Q: What Vickers hardness has been measured for Ir (0% cold forming)?
A: 240 kgf/mm².

Q: What Vickers hardness has been measured for Fe2O3 (hematite, natural mineral, mean of reported values)?
A: 948 kgf/mm².

Task: give the experimental result for Zn (film, hcp, HV0.025, η layer in hot-dip galvanized coating, under 0.035 wt% Fe).
Answer: Vickers hardness 52 kgf/mm²

Q: What Vickers hardness has been measured for Cr3C2 (microhardness)?
A: 2150 kgf/mm².

Q: What Vickers hardness has been measured for TiC (ceramic, fully dense, spark plasma sintered from mechanically alloyed powder)?
A: 3200 kgf/mm².

Task: give the experimental result for AlN (ceramic, 500 g load, translucent commercial grade).
Answer: Vickers hardness 1100 kgf/mm²

Q: What Vickers hardness has been measured for TiN (film, HV0.01, mean value, tool coating)?
A: 2300 kgf/mm².

Q: What Vickers hardness has been measured for Mo0.898Re0.102 (186 K)?
A: 249 kgf/mm².

Task: give the experimental result for TiSi2 (orthorhombic, HV 0.1).
Answer: Vickers hardness 870 kgf/mm²

Q: What Vickers hardness has been measured for Pb10Bi3As3S19 (kirkiite, 100 g load)?
A: 150 kgf/mm².

Task: give the experimental result for Fe3C (cementite).
Answer: Vickers hardness 1200 kgf/mm²

Q: What Vickers hardness has been measured for Cr?
A: 265 kgf/mm².

Task: give the experimental result for Al2O3 (R-3c, corundum).
Answer: Vickers hardness 2000 kgf/mm²

Task: give the experimental result for C (Fd-3m, (111) face, diamond, natural type IIa, 1 kg load, along <110>, 293 K).
Answer: Vickers hardness 7800 kgf/mm²

Task: give the experimental result for Hf (5 kg load, iodide-process metal).
Answer: Vickers hardness 179 kgf/mm²

Q: What Vickers hardness has been measured for Mo0.966W0.034 (186 K)?
A: 277 kgf/mm².

Q: What Vickers hardness has been measured for Fe (1073 K)?
A: 10 kgf/mm².

Task: give the experimental result for Cu6Sn5 (η).
Answer: Vickers hardness 378 kgf/mm²

Task: give the experimental result for EuS (Fm-3m, NaCl type).
Answer: Vickers hardness 159 kgf/mm²

Task: give the experimental result for Cu (polycrystal, electrodeposited, sulfate bath without additives, as deposited).
Answer: Vickers hardness 53 kgf/mm²

Q: What Vickers hardness has been measured for Mo?
A: 150 kgf/mm².

Q: What Vickers hardness has been measured for Mo2C (298 K)?
A: 1800 kgf/mm².

Task: give the experimental result for TiO2 (rutile, natural mineral, mean of reported values).
Answer: Vickers hardness 1046 kgf/mm²

Q: What Vickers hardness has been measured for Mo0.901Hf0.099 (411 K)?
A: 392 kgf/mm².

Q: What Vickers hardness has been measured for SiC (ceramic, 97% dense)?
A: 2400 kgf/mm².

Q: What Vickers hardness has been measured for Mg3Si4O10(OH)2 (talc)?
A: 20 kgf/mm².

Task: give the experimental result for SiO2.
Answer: Vickers hardness 1100 kgf/mm²

Task: give the experimental result for Pt0.950Au0.050 (annealed).
Answer: Vickers hardness 80 kgf/mm²

Task: give the experimental result for TiC (ceramic, approximate).
Answer: Vickers hardness 3000 kgf/mm²

Q: What Vickers hardness has been measured for SnO2 (cassiterite)?
A: 1053 kgf/mm².

Q: What Vickers hardness has been measured for CrN (film, HV 0.05 load, coating)?
A: 1950 kgf/mm².

Task: give the experimental result for CrB2.
Answer: Vickers hardness 2020 kgf/mm²